Experimental results

formula, source, smallest direct gap [eV]
"Cu2ZnSiS4 (Pmn21, wurtz-stannite, E parallel to c, extrapolated to 0 K, piezoreflectance, 0 K)", experimental, 3.48